Reported measurements

| composition | diffusion prefactor D0 [cm²/s], measured |
|---|---|
| Cu2O (oxide layer during growth on copper, for Cu, 1073 to 1273 K) | 0.036 |
| CdTe (n-type, below 923 K, for O) | 2e-09 |
| Pb0.66Tl0.34 (for Tl, 480 to 598 K) | 0.19 |
| Be (for Cu, along c, 693 to 1273 K) | 0.38 |
| Ag (for Ni) | 22 |
| Ti (polycrystal, β, higher-energy term of two, for Fe, 1173 to 1873 K) | 2.7 |
| Ti (beta, for N, 1603 to 1853 K) | 0.002 |
| Ti (polycrystal, β, for Cr, 1223 to 1873 K) | 0.005 |
| Co0.699Ni0.301 (for Ni, 1045 to 1172 K) | 2 |
| SiO2 (quartz, H-D exchange in OH-containing crystals, above 700 C, for H) | 5 |
| Ti (β, for H, 873 to 1273 K) | 0.0019 |
| Zr (β, for H, 1143 to 1373 K) | 0.0073 |
| Ag (dilute impurity, for In) | 0.42 |
| Si (intrinsic, tracer self-diffusion, for Si, 1128 to 1448 K) | 154 |
| Si (for Ge, 1373 to 1573 K) | 7550 |
| SiO2 (amorphous, film, phosphosilicate source, N2 ambient, for P) | 0.19 |
| Au (for Au) | 0.06 |
| Si (from two points read off an Arrhenius plot, for Ge, 1250 to 1667 K) | 200000 |
| Pu (γ (orthorhombic), for Pu) | 0.038 |
| Cr0.51Fe0.49 (for Fe, 1313 to 1673 K) | 250 |
| SiO2 (amorphous, film, second of two listed data sets, for Au) | 1.52e-07 |
| Cu (Fm-3m, fcc, for Cu) | 0.36 |
| NaBr (for Br, 920 to 1020 K) | 1 |
| Ni (dilute solute, about 1% alloy diffusion couple, for Al) | 1.9 |
| Ag (for Ag) | 0.89 |
| InP (interstitial, for Ag) | 0.0005 |
| PbTe (for Sn, 523 to 773 K) | 0.031 |
| Si (intrinsic doping, inert N2 ambient, for P, 1223 to 1523 K) | 5.3 |
| Si (preferred fit, for Si) | 1800 |
| Ti (polycrystal, β, for Zr, 1193 to 1773 K) | 0.0047 |
| Fe (polycrystal, α, for Co, 911 to 1041 K) | 7.2 |
| Nb0.05Zr0.90Mo0.05 (polycrystal, for Zr, 1473 to 1773 K) | 0.054 |